Measured properties

composition & method & unit cell \\
\hline
NiFe1.55Al0.45O4 (Fd-3m, spinel) & experiment & a = 8.277 Å \\
InSbSe3 (α, orthorhombic) & experiment & b = 14.02 Å \\
Na2ZrO3 (hexagonal) & experiment & a = 18.621 Å, c = 10.965 Å \\
Zn7Sb2O12 (spinel type) & experiment & a = 8.594 Å \\
Cu2SnS3 (mohite) & experiment & a = 6.64 Å, b = 11.51 Å, c = 19.93 Å \\
Ca2.7Sr0.3Co4O9 (powder, misfit-layered cobaltite, CoO2 sublattice of misfit structure, oxygen content 9+delta) & experiment & b = 2.825 Å \\
TlPbI3 (orthorhombic) & experiment & a = 4.62 Å, b = 14.9 Å, c = 11.9 Å \\
Fe5C2 (χ (Hägg carbide), monoclinic) & experiment & a = 11.563 Å, b = 4.573 Å, c = 5.058 Å \\
Na4V2O7 (monoclinic) & experiment & a = 15.376 Å, b = 5.757 Å, c = 32.564 Å \\
BiSCl (orthorhombic, paraelectric, Pnam setting) & experiment & a = 7.751 Å, b = 9.992 Å, c = 3.995 Å \\
Ag3Pb2Sb3S8 (diaphorite, monoclinic, alternative axis setting) & experiment & a = 15.86 Å \\
Sn2P2Se6 (monoclinic) & experiment & b = 7.679 Å \\
SiC (P63mc, 8H) & experiment & a = 3.078 Å, c = 20.108 Å \\
SrKPO4 (high-temperature hexagonal or trigonal form, 1373 K) & experiment & a = 5.65 Å, c = 7.78 Å \\
Rb10(H2O)20Cd4Te(SnTe4)4 (cubic) & experiment & a = 16.1 Å \\
TiO (Fm-3m, NaCl type, varies with oxygen content, 298 K) & experiment & a = 4.177 Å \\
Sc3Mg0.17Cu10.5Ga7.25 (Im-3, 1/1 approximant, YbCd6 type) & experiment & a = 13.501 Å \\
TaSe2 (P63/mmc, 4Hb) & experiment & a = 3.458 Å \\
Ni (Fm-3m, fcc, 298 K) & experiment & a = 3.51 Å \\
Cs2GaSb2 (orthorhombic) & experiment & a = 18.06 Å, b = 11.167 Å, c = 8.358 Å \\
WSi2 (I4/mmm, C11b) & experiment & a = 3.213 Å, c = 7.887 Å \\
Ca3Al2O6(CaSO3)(H2O)11 (AFm, trigonal primitive) & experiment & a = 5.771 Å \\
N2 (β, hexagonal, 39 K) & experiment & a = 4.04 Å, c = 6.6 Å \\
Np (α, oP8, 298 K) & experiment & b = 4.723 Å, c = 4.887 Å \\